Laboratory data

By experiment, one obtains for Mo2BC (film, magnetron sputtered) a nanoindentation hardness of 29 GPa.
By experiment, one obtains for Si ((100) face, 0.2 mN load, 298 K) a nanoindentation hardness of 11 GPa.
By experiment, one obtains for Si3N4 (amorphous, film, coating, nominally SiN, 298 K) a nanoindentation hardness of 14 GPa.
By experiment, one obtains for SiO2 (amorphous, fused silica, approximate typical value, 298 K) a nanoindentation hardness of 9.2 GPa.
By experiment, one obtains for Cu (film, 500 nm electroplated, unaged, annealed 250 C) a nanoindentation hardness of 1.4 GPa.
Measurements on Ta2O5 (film, magnetron-sputtered nanostructured coating on stainless steel) yield a nanoindentation hardness of 18 GPa.
By experiment, one obtains for CrN (Fm-3m, film, NaCl type, magnetron sputtered film) a nanoindentation hardness of 21 GPa.
By experiment, one obtains for Si (polycrystal, bulk Siemens polysilicon) a nanoindentation hardness of 10 GPa.
Measurements on Al2O3 (amorphous, film, approximate, at about 160 nm indentation depth, strong indentation size effect, sputtered film, 298 K) yield a nanoindentation hardness of 6 GPa.